Measured properties

| composition | refractive index, measured |
|---|---|
| Na2ZrSi4O11 (at 589 nm, vlasovite, least principal value) | 1.607 |
| NaF (at 300 nm, cubic) | 1.3424 |
| Al2SiO5 (Pnnm, at 589 nm, andalusite, least principal value) | 1.635 |
| CaMgSiO4 (at 589 nm, monticellite, greatest principal value) | 1.664 |
| K2PdCl4 (P4/mmm, at 589 nm, tetragonal, along c) | 1.523 |
| KI (Fm-3m, rock-salt) | 1.677 |
| NiSO4(H2O)7 (P212121, at 589 nm, morenosite, greatest principal value) | 1.49 |
| Rb2Ni(SO4)2(H2O)6 (at 656 nm, greatest principal value) | 1.5033 |
| Al2Si2O5(OH)4 (at 589 nm, dickite, mean index, oriented aggregate) | 1.562 |
| (NH4)2SO4 (at 530 nm, wavelength approximate, 298 K) | 1.53 |
| InP (near the band-gap wavelength) | 3.41 |
| CaFeSi2O6 (C2/c, at 589 nm, hedenbergite, middle principal value) | 1.745 |
| MgPt(CN)4(H2O)7 (at 589 nm, tetragonal, along c) | 1.91 |
| SnO2 (at 589 nm, cassiterite, anisotropic crystal) | 1.9968 |
| Ge2Sb2Te5 (film, at 780 nm, crystalline, 298 K) | 5.1 |
| Na2HPO4 (at 589 nm, nahpoite, greatest principal value) | 1.505 |
| MgCl2(H2O)6 (at 589 nm, monoclinic, greatest principal value, 298 K) | 1.528 |
| PbMoO4 (wulfenite, red light, mean value, in the basal plane) | 2.402 |
| NaAlSi2O6 (polycrystal, at 589 nm, jadeite, natural jade, mean index) | 1.66 |
| Mg2SiO4 (Pnma, at 589 nm, forsterite, least principal value) | 1.635 |
| UO3(MoO3)2(H2O)4 (at 589 nm, iriginite, least principal value) | 1.73 |
| BaAl2(CO3)2(OH)4(H2O)3 (at 589 nm, hydrodresserite, middle principal value) | 1.594 |
| CaAl2Si3O10(H2O)3 (at 589 nm, scolecite, mean index) | 1.52 |
| Na4Al3Si9O24Cl (at 589 nm, marialite (scapolite type), in the basal plane) | 1.54 |